[measured] Al (Fm-3m, fcc, commercial purity, 99.5%, 293 to 373 K): linear thermal expansion coefficient = 23.5 10⁻⁶/K
[measured] Zr (P63/mmc, hcp): linear thermal expansion coefficient = 5.58 10⁻⁶/K
[measured] Ti (commercially pure, ASTM grade 1, 298 K): linear thermal expansion coefficient = 8.6 10⁻⁶/K
[measured] U0.8Pu0.2O2 (297 to 3053 K): linear thermal expansion coefficient = 11 10⁻⁶/K
[measured] Zn (polycrystal, textured rolled sheet, 2.27 mm thick, along rolling direction, 303 to 323 K): linear thermal expansion coefficient = 30.5 10⁻⁶/K
[measured] ThO2 (Fm-3m, fluorite, mean up to 1270 K): linear thermal expansion coefficient = 9.32 10⁻⁶/K
[measured] Al2O3 (R-3c, sapphire): linear thermal expansion coefficient = 6.7 10⁻⁶/K
[measured] (ZrO2)0.91(Y2O3)0.09 (ceramic, 1273 K): linear thermal expansion coefficient = 9.5 10⁻⁶/K
[measured] NaCl (200 K): linear thermal expansion coefficient = 37 10⁻⁶/K
[measured] Y4Al2O9 (ceramic, monoclinic, 300 to 1546 K): linear thermal expansion coefficient = 8.91 10⁻⁶/K
[measured] InN (along c, 190 K): linear thermal expansion coefficient = 2.7 10⁻⁶/K
[measured] Re (mean coefficient, 278 K): linear thermal expansion coefficient = 6.48 10⁻⁶/K